formula, source, optical gap [eV]
BiSI (light polarised E perpendicular to c), experimental, 1.58
"V2O5 (powder, UV-vis diffuse reflectance)", experimental, 2.14
"K2Bi8Se13 (β, approximate value, optical)", experimental, 0.54
"Cu2O (Pn-3m, cubic, 298 K)", experimental, 2.1
"Tl3TaS4 (I-43m, optical transmittance edge)", experimental, 2.6
"EuO (fcc, 4f to 5d t2g gap)", experimental, 1.12
"B (R-3m, beta-rhombohedral, transmission edge extrapolated to zero, approximate, infrared transmission cutoff)", experimental, 1.35
"BaTiO3 (P4mm, tetragonal perovskite, light polarized parallel to c, along c, 298 K)", experimental, 3.38